formula	mean surface energy (measured) [J/m²]
Ta (at melting point)	2.5